| formula | diffusion prefactor D0 [cm²/s], measured |
|---|---|
| W (Im-3m, bcc, bulk self-diffusion, for W) | 5 |
| Be (for Ag, in the basal plane, 929 to 1170 K) | 1.98 |
| Au (self-diffusion, for Au) | 0.091 |
| Si0.57Ge0.43 (unstrained, for Ge) | 29 |
| Sb (for Sb, in the basal plane, 753 to 873 K) | 17 |
| AlSb (for Zn) | 0.33 |
| Ni0.594Co0.192Mn0.214 (for Co, 1273 to 1523 K) | 0.86 |
| Cd0.74Mn0.26Te (Te2-saturated vapour, for Cd, 723 to 1073 K) | 2.54 |
| U (γ, for U, 1073 to 1343 K) | 0.00233 |
| NaCl (for Na, 550 to 820 K) | 3.5e-06 |
| Pd (Fm-3m, fcc, for H) | 0.0029 |
| Si (interstitial diffusion, for Fe, 1073 to 1343 K) | 0.00095 |
| CdS (for Cd, 973 to 1373 K) | 3.4 |
| W (0.13 at% Fe, for Fe, 2200 to 2800 K) | 11.5 |
| TlAl11O17 (β-alumina, M+ self-diffusion, ideal formula, actual has excess M+, for Tl, in the basal plane, 473 to 673 K) | 6.5e-05 |
| Au (for Fe, 974 to 1221 K) | 0.082 |
| Fe (for Cu, 1073 to 1473 K) | 3 |
| Si (intrinsic, neutral plus positive vacancy terms, for Ga) | 13.1 |
| Zr (α, N composition range varies with temperature, for N, 923 to 1123 K) | 0.15 |
| Al (Fm-3m, fcc, for Al) | 2 |
| Si (concentration 2E19 to 5E19, for Sb) | 12.9 |
| Pt (for Al, 1373 to 1873 K) | 0.0013 |
| CdTe (condition labelled II, undefined, for In, 773 to 1123 K) | 0.000648 |
| InAs (for Mg, 900 to 1200 K) | 2e-06 |
| Ge (surface P above 1e19 cm-3, refit of measured data, for P, 873 to 1183 K) | 1.21 |
| AgCl (pure, for Ag, 433 to 623 K) | 1.46 |
| Co (chemical diffusion, 0-15 at% Mo, for Mo, 1073 to 1573 K) | 2.48 |
| Si (neutral vacancy component, for B) | 0.037 |
| Al (dilute, for Zn, 678 to 928 K) | 1.1 |
| Fe (Im-3m, polycrystal, α, ferromagnetic, for P, 932 to 1057 K) | 138000 |
| Cr0.328Fe0.149Ni0.523 (polycrystal, for Cr, 1298 to 1548 K) | 0.536 |
| Cr (for N, 413 to 453 K) | 0.016 |